compound	unit cell (lab-measured)
SmBaSrCu3O7	a = 3.854 Å, c = 11.62 Å
Cu2CdSiS4 (low-temperature, orthorhombic)	b = 6.481 Å
Yb3S4 (Yb3S4 type)	a = 12.82 Å, b = 12.95 Å, c = 3.82 Å
SrFeBP2O8(OH)2 (triclinic)	a = 6.67 Å, b = 6.693 Å, c = 9.389 Å
SrRuO3 (powder, orthorhombic perovskite, 298 K)	a = 5.57 Å, b = 5.532 Å, c = 7.847 Å
NaCa2Mg4FeSi6Al2O22(OH)2 (magnesiohastingsite)	a = 9.925 Å, b = 17.982 Å, c = 5.289 Å
TiAs (β, NiAs type)	a = 3.64 Å, c = 6.15 Å
Pa (I4/mmm, Pa type)	a = 3.93 Å, c = 3.24 Å
LaC2 (I4/mmm, CaC2 type, tetragonal)	a = 3.92 Å, c = 6.56 Å
ErFe11Ti (I4/mmm, ThMn12 type)	a = 8.46 Å, c = 4.77 Å
(NH4)3AlF6 (Fm-3m, (NH4)3AlF6 type)	a = 8.9 Å
HoP5O14 (Pcmn setting)	a = 8.926 Å, b = 12.71 Å, c = 8.72 Å
CeNi4In (F-43m, MgCu4Sn type)	a = 7.056 Å
SrMn2Si2O7(OH)2(H2O) (hennomartinite)	a = 6.245 Å, b = 9.031 Å, c = 13.404 Å
Tl2VF5(H2O) (J1_1 type)	a = 8.47 Å
PuCo3 (R-3m, PuNi3 type)	a = 5.003 Å, c = 24.42 Å